Laboratory data

Task: give the experimental result for SiO2 (amorphous, 293 K).
Answer: longitudinal speed of sound 6000 m/s

Q: What longitudinal speed of sound has been measured for LiNbO3 (along a)?
A: 6590 m/s.